Laboratory data

compound & method & melting point [°C] \\
\hline
H3SiBr & experiment & -94 \\
Pd2Be & experiment & 1090 \\